Laboratory data

Measurements on MoO3 (α, orthorhombic, fourth of five distinct Mo-O bonds in distorted octahedron, for Mo-O) yield a bond length of 2.25 Å. By experiment, one obtains for UFeGa5 (shortest U-U distance, for U-U) a bond length of 4.258 Å. Measurements on BP (F-43m, zincblende, for B-P) yield a bond length of 1.97 Å. Measurements on MgO (for Mg-O) yield a bond length of 2.104 Å.